## BeO (whisker, 298 K)
Experimental results
Young's modulus: 357 GPa

## SiC (ceramic, pressureless sintered (SSiC))
Experimental results
Young's modulus: 410 GPa

## SiO2 (quartz, grains in sandstone, orientation unknown, mean of fitted distribution peak, 298 K)
Experimental results
Young's modulus: 119.5 GPa

## NaCl (Fm-3m, rock salt, along [111])
Experimental results
Young's modulus: 32.2 GPa

## W (2273 K)
Experimental results
Young's modulus: 272 GPa

## GaAs
Experimental results
Young's modulus: 116 GPa

## Cu (Fm-3m, fcc)
Experimental results
Young's modulus: 125 GPa

## FeB (293 K)
Experimental results
Young's modulus: 343.23 GPa